Measured properties

## Ni0.76Al0.24 (300 K)
Lab-measured results
linear thermal expansion coefficient: 12 10⁻⁶/K

## Ni (fcc)
Lab-measured results
linear thermal expansion coefficient: 12 10⁻⁶/K

## In2W3O12 (ceramic, orthorhombic, average linear, 546 to 973 K)
Lab-measured results
linear thermal expansion coefficient: -3 10⁻⁶/K

## InSb (F-43m, sphalerite, 298 K)
Lab-measured results
linear thermal expansion coefficient: 5.1 10⁻⁶/K

## CsI (polycrystal, pressed pellet, 303 to 348 K)
Lab-measured results
linear thermal expansion coefficient: 55 10⁻⁶/K

## Ca5(PO4)3F (hexagonal, along c)
Lab-measured results
linear thermal expansion coefficient: 9.1 10⁻⁶/K

## Ti2AlN (H phase, along a)
Lab-measured results
linear thermal expansion coefficient: 10 10⁻⁶/K

## Cu (electrodeposit)
Lab-measured results
linear thermal expansion coefficient: 17 10⁻⁶/K

## Ti (polycrystal, commercially pure 99.5 wt%, annealed, 294 to 373 K)
Lab-measured results
linear thermal expansion coefficient: 8.7 10⁻⁶/K

## SiC
Lab-measured results
linear thermal expansion coefficient: 2.6 10⁻⁶/K

## Al (Fm-3m, fcc, 99.996 mass% purity, 293 to 373 K)
Lab-measured results
linear thermal expansion coefficient: 25 10⁻⁶/K

## Ag (600 K)
Lab-measured results
linear thermal expansion coefficient: 21 10⁻⁶/K

## TiB2 (298 to 573 K)
Lab-measured results
linear thermal expansion coefficient: 6.6 10⁻⁶/K

## Sb (100 K)
Lab-measured results
linear thermal expansion coefficient: 9.1 10⁻⁶/K

## Si3N4 (ceramic, typical value, 293 to 1273 K)
Lab-measured results
linear thermal expansion coefficient: 2.9 10⁻⁶/K

## TiC
Lab-measured results
linear thermal expansion coefficient: 6.4 10⁻⁶/K

## Y3Al5O12 (Ia-3d, doped with about 1 at.% Nd, approximate)
Lab-measured results
linear thermal expansion coefficient: 7 10⁻⁶/K

## Mo (polycrystal, stress relieved)
Lab-measured results
linear thermal expansion coefficient: 4.9 10⁻⁶/K

## In0.998Pb0.002 (along c, 100 K)
Lab-measured results
linear thermal expansion coefficient: 22 10⁻⁶/K

## Co (direct measurement)
Lab-measured results
linear thermal expansion coefficient: 13 10⁻⁶/K

## Al2O3 (α (corundum), 298 to 573 K)
Lab-measured results
linear thermal expansion coefficient: 6.9 10⁻⁶/K

## Lu (P63/mmc, hcp, polycrystal average, 297 K)
Lab-measured results
linear thermal expansion coefficient: 9.9 10⁻⁶/K

## BaZr0.8Sm0.2O3 (perovskite, oxygen-deficient (O3-delta), dry, from lattice expansion, 873 to 1273 K)
Lab-measured results
linear thermal expansion coefficient: 9.2 10⁻⁶/K

## KY(WO4)2 (C2/c, along g)
Lab-measured results
linear thermal expansion coefficient: 16 10⁻⁶/K

## La0.18Y1.82O3 (mean from 273 K, 273 to 600 K)
Lab-measured results
linear thermal expansion coefficient: 7 10⁻⁶/K

## (Fe0.98Ni0.02)3C (polycrystal, cementite, mean from 293 K to Curie temperature, along c, 293 K)
Lab-measured results
linear thermal expansion coefficient: 15 10⁻⁶/K

## LiNbO3 (along a)
Lab-measured results
linear thermal expansion coefficient: 14 10⁻⁶/K

## Ru (273 to 373 K)
Lab-measured results
linear thermal expansion coefficient: 7 10⁻⁶/K

## SiO2 (amorphous, 293 to 623 K)
Lab-measured results
linear thermal expansion coefficient: 0.59 10⁻⁶/K

## Ti3GeC2 (average over a and c axes)
Lab-measured results
linear thermal expansion coefficient: 8.6 10⁻⁶/K

## Al2O3 (ceramic, nominal 99.5% Al2O3, specific gravity 3.89, 298 to 773 K)
Lab-measured results
linear thermal expansion coefficient: 7.6 10⁻⁶/K

## Se (hexagonal, 293 K)
Lab-measured results
linear thermal expansion coefficient: 38 10⁻⁶/K